compound	activation energy of diffusion (experimental) [eV]
Ag (for Ag)	1.9
CdTe (for Cd, 923 to 1173 K)	2.7
Si (low impurity concentration, for B, along [111])	3.5
Cu (for Cu)	2.2
Si (low dopant concentration, oxide source, for P)	3.7
Si (interstitial oxygen, best fit to dichroism and mass transport data, for O, 603 to 1523 K)	2.5
Cd (hcp, for Cd, along c)	0.81
Ti (Im-3m, β, above about 1200 C, for Ti)	2.6
NiO (volume diffusion, for Ni)	2.6
Ni (dilute solute, for Ti)	2.6
NaCl (lattice diffusion, for Cl)	2.2
Si0.2Ge0.8 (unstrained, for Ge)	3.5
Ta (for O, 323 to 2273 K)	1.2
Ni (below Curie point, for D, 523 to 623 K)	0.42
VH0.3 (powder, α, for H)	0.11
ZnFe2O4 (for Fe)	3.5